Values from experiment

Researchers measured MnAl6 (MnAl6 type) and found that its unit cell is a = 6.498 Å, b = 7.552 Å, c = 8.87 Å. Researchers measured K2TcBr6 (Fm-3m, K2PtCl6 type) and found that its unit cell is a = 10.37 Å. When Na4Th(MoO4)4 (tetragonal scheelite superstructure) is measured, the unit cell is a = 11.39 Å, c = 11.94 Å. Researchers measured Y2Co7B3 (P6/mmm, 298 K) and found that its unit cell is a = 5.045 Å. When AuSn (P63/mmc, NiAs type) is measured, the unit cell is a = 4.32 Å, c = 5.52 Å. Researchers measured (ZrO2)0.9(Y2O3)0.1 (Fm-3m, ceramic, cubic fluorite type) and found that its unit cell is a = 5.134 Å. Researchers measured BiVO4 (monoclinic scheelite, I2/b setting) and found that its unit cell is a = 5.194 Å, b = 5.09 Å, c = 11.697 Å. Researchers measured BaZn13 (Fm-3c, NaZn13 type) and found that its unit cell is a = 12.35 Å. When Sr2Mn2O5F is measured, the unit cell is a = 3.83 Å, b = 3.816 Å, c = 8.166 Å. Researchers measured CaAlF5 (β, CaFeF5 type) and found that its unit cell is b = 9.81 Å, c = 7.31 Å. When Co21Sb2B6 (Fm-3m, Cr23C6 type (tau)) is measured, the unit cell is a = 10.594 Å. Researchers measured Co2Al9 (D8d) and found that its unit cell is a = 10.149 Å, b = 6.29 Å, c = 8.556 Å. When V3Pd (Pm-3n, A15) is measured, the unit cell is a = 4.828 Å. Researchers measured FeOOH (goethite) and found that its unit cell is a = 4.59 Å, b = 9.94 Å, c = 3.02 Å. When Na2In2GeSe6 (monoclinic) is measured, the unit cell is a = 12.707 Å, b = 8.116 Å, c = 12.76 Å. Researchers measured Pb9Sb22S42 (zinkenite, hexagonal) and found that its unit cell is c = 8.64 Å.